composition, source, static permittivity
"CdF2 (Fm-3m, fluorite, 298 K)", measured, 8.49
"BaTiO3 (4mm, constant strain, along c)", measured, 110